Measured properties

Experiments find that Ge has a stacking-fault energy of 0.04 J/m². Experiment gives CdTe (F-43m, zincblende, intrinsic) a stacking-fault energy of 0.009 J/m². Experiments find that Pt (fcc, 298 K) has a stacking-fault energy of 0.32 J/m². Experiment gives Ag0.99Sn0.01 (intrinsic fault, 298 K) a stacking-fault energy of 0.02 J/m².